Values from experiment

Q: What transition pressure has been measured for C60 (fcc, to simple cubic (sc), approximate, 298 K)?
A: 0.25 GPa.

Task: give the experimental result for InSb (F-43m, zincblende, to beta-Sn structure (P2), on loading).
Answer: transition pressure 2 GPa

Q: What transition pressure has been measured for HgO (Pnma, to I4/mmm (tentative), on pressure increase, 298 K)?
A: 12 GPa.

Q: What transition pressure has been measured for NH4NO3 (II, to IV, 429.2 K)?
A: 0.78 GPa.

Q: What transition pressure has been measured for K2SeO4 (Pna21, ferroelectric Pna2_1, to incommensurate phase, approximate, low-temperature limit near 0 K, on cooling)?
A: 0.73 GPa.

Task: give the experimental result for ZrSiO4 (zircon, to reidite, on compression, 298 K).
Answer: transition pressure 20 GPa

Q: What transition pressure has been measured for TiO2 (P42/mnm, rutile, shock-induced, to dense high-pressure phase (fluorite-like suggested), along [001])?
A: 34 GPa.

Q: What transition pressure has been measured for Gd (Fm-3m, cF4-Cu type, to hR24-Pr type, 298 K)?
A: 33 GPa.

Q: What transition pressure has been measured for SiO2 (quartz, to coesite, nominal pressure on compression, salt cell, 1073 K)?
A: 3 GPa.

Q: What transition pressure has been measured for Te (upper of two listed transitions, 298 K)?
A: 6.9 GPa.

Q: What transition pressure has been measured for Cr2Ge2Te6 (R-3, onset of metastable phase, coexisting with R-3)?
A: 18 GPa.

Task: give the experimental result for O2 (δ, to ε phase, approximate, 200 K).
Answer: transition pressure 10 GPa